TaCl5 | lab-measured | melting point 216 °C
Cs3SmI6 | lab-measured | melting point 705 °C
U | lab-measured | melting point 1125 °C
NiMo (incongruent) | lab-measured | melting point 1345 °C
Na3UF7 | lab-measured | melting point 629 °C
TbBr3 | lab-measured | melting point 827 °C
SmI3 | lab-measured | melting point 820 °C
Ga3Nd5 (incongruent) | lab-measured | melting point 884 °C
Cu (in reducing atmosphere) | lab-measured | melting point 1083 °C
W2C | lab-measured | melting point 2785 °C
Na4GeS4 (monoclinic, incongruent, approximate) | lab-measured | melting point 660 °C
Sn2SI2 (incongruent) | lab-measured | melting point 414 °C